Zr₅Si₃ is a metallic conductor, and has no gap. What is the gap of Ge0.8Si0.2? It is 0.86 eV.